Measured properties

In the laboratory, TiO2 (I41/amd, film, at 266 nm, anatase, reactive sputter deposited, 298 K) shows an extinction coefficient of 1.8.
According to lab measurements, Nb (at 4762 nm) has an extinction coefficient of 18.
In the laboratory, In0.53Al0.11Ga0.36As (film, at 632.8 nm) shows an extinction coefficient of 0.332.
In the laboratory, Cu (film, at 582 nm) shows an extinction coefficient of 2.704.